Another example is K2FeGe3Se8, with a band gap of 1.95 eV.

Bi2K has no band gap: it is a metal.